According to lab measurements, Si (Si 2p, Si0 peak, wafer under SiO2 with Au nanoparticles, for Si) has a core-level binding energy of 99.6 eV. In the laboratory, AlF3 (α, Al 2p, charge reference C 1s 285 eV, for Al) shows a core-level binding energy of 76.9 eV. In the laboratory, K (3p, for K) shows a core-level binding energy of 18.3 eV. According to lab measurements, Sr0.86Ce0.14FeO3 (powder, perovskite, Fe 2p3/2, Fe(III) component, oxygen-deficient (3-delta), for Fe) has a core-level binding energy of 710.3 eV.